The conduction band of LiGaS2 lies 4.15 eV above its valence band. AgGaO2 (β) (Eg = 2.18 eV) is a semiconductor.